Reported measurements

formula & method & linear thermal expansion coefficient [10⁻⁶/K] \\
\hline
Al2O3 (R-3c, corundum, in the basal plane, 313 K) & experiment & 5.4 \\
CoAl2O4 (298 K) & experiment & 5.6 \\